composition	melting point (measured) [°C]
H3PO4	42.5
Ta2O5 (in N2 at reduced pressure)	1895
Fe2Cl6(H2O)7 (congruent)	32.5
Cs2Hg6S7 (P42nm, tetragonal)	586
Na4V2O7	619
Ag0.589Mg0.411 (Pm-3m, B2, solidus)	790
Cu (99.9% pure)	1085
TiC0.786	3067
ZrN	3000
CaPb3	670
B5H11	-123.3
GdF3 (Pnma, YF3 type)	1232
CrBr2 (monoclinic)	842
MnTe (NiAs type)	1153
Na2SO4 (anhydrous)	884
CdSe	1259
Rb3UCl6	750
Yb (γ)	819
MnSiO3	1290
Rb2Hg6S7 (congruent)	556
InSb (zinc blende)	523
AgSnTe2 (cubic, incongruent)	600
Nb2C (hexagonal)	3090
TeBr4 (decomposes with bromine loss at ambient pressure)	380